ZrSiO4 (zircon, high (crystalline) zircon) | measured | density 4.7 g/cm³
KMg3(AlSi3O10)(OH)2 (phlogopite, natural mineral sample) | measured | density 2.8 g/cm³
FeSiF6(H2O)6 (trigonal) | measured | density 2 g/cm³
Al2.25Si0.75O4.875 (Pbam, mullite (3:2), 293 K) | measured | density 3.2 g/cm³
Fe (Im-3m, α, bcc, 293 K) | measured | density 7.9 g/cm³
Cs2Pt(CN)4(H2O) (P61) | measured | density 3.7 g/cm³
Na2SrSiS4 (trigonal, calculated from X-ray cell) | measured | density 2.6 g/cm³
Be3Al2Si6O18 (beryl, Cr-doped hydrothermal synthetic emerald (Regency)) | measured | density 2.7 g/cm³
Ti2O (hexagonal) | measured | density 5 g/cm³
FeAsS (arsenopyrite, from specific gravity) | measured | density 6.1 g/cm³
Mg (hcp, 873 K) | measured | density 1.6 g/cm³
MgMn4(AsO4)2(OH)4(H2O)4 (akrochordite) | measured | density 3.2 g/cm³
BaSm2Se4 (Pnma, CaFe2O4 type) | measured | density 6 g/cm³
PuBi (Fm-3m, NaCl type) | measured | density 12 g/cm³
P2S5 (P-1, triclinic) | measured | density 2.1 g/cm³
Co3S4 (linnaeite, natural mineral) | measured | density 4.6 g/cm³
U (α, orthorhombic, 295 K) | measured | density 19 g/cm³
TiF4 (298 K) | measured | density 2.8 g/cm³
TiO2 (tetragonal) | measured | density 4.2 g/cm³
K2Mn(NH2)4 (P21/c) | measured | density 1.9 g/cm³
ZnSeO3 (orthorhombic, calculated from X-ray cell) | measured | density 4.8 g/cm³
UO2 (uraninite, mineral, from specific gravity) | measured | density 11 g/cm³
ScPO4(H2O)2 (kolbeckite) | measured | density 2.4 g/cm³
Hg6Si2O7 (edgarbaileyite, X-ray density) | measured | density 9.1 g/cm³
ThGe1.5 (distorted AlB2 type) | measured | density 9.4 g/cm³
C (graphite, α, hexagonal, 293.2 K) | measured | density 2.2 g/cm³
CaHPO4(H2O)2 (monoclinic) | measured | density 2.3 g/cm³
TlDySe2 (monoclinic) | measured | density 7.4 g/cm³
Ca2MgSi2O7 (akermanite, from specific gravity) | measured | density 2.9 g/cm³
AgPbSbS3 (freieslebenite, monoclinic) | measured | density 6.2 g/cm³
CaMg4(AsO3)2F4 (nanlingite, calculated from X-ray cell) | measured | density 3.9 g/cm³
Gd (Im-3m, β, bcc, high-temperature phase, actual measurement temperature unclear) | measured | density 7.8 g/cm³